Experimental results

compound	linear thermal expansion coefficient (lab-measured) [10⁻⁶/K]
Ag0.709Cd0.291 (polycrystal, well-annealed, provisional values, 30 wt% Cd, 400 K)	23.4
TaB2 (hexagonal, 293 to 1273 K)	5.1
PbI2 (along c)	36
Sb (polycrystal, recommended, averaged from single-crystal data, 293 K)	11
La0.9Ca0.1CrO3 (perovskite, mean; orthorhombic and rhombohedral mixture at room temperature, 298 to 1273 K)	9.7
ZnS (polycrystal, cubic, CVD, hot isostatically pressed, multispectral grade)	6.3
Al2O3 (polycrystal, α, 200 to 273 K)	4.1
Nb (673 K)	7
Al2SiO5 (sillimanite, natural sample, along b, 298 to 1273 K)	7.73
CdS (P63mc, wurtzite, 600 K)	5.9
Zr0.91Y0.18O2.09 (stabilised zirconia, 9 mol% Y2O3, 293 K)	8
Co (99.9% purity, near hcp-fcc transformation, 673 K)	15.7
AgCl (293 to 333 K)	30
Al23O27N5 (ceramic, γ-AlON, 303 to 1173 K)	7.8
Cu0.776Mn0.224 (well-annealed alloy, provisional evaluated values, 700 K)	23.4
CaCO3 (aragonite, along b, 273 to 373 K)	16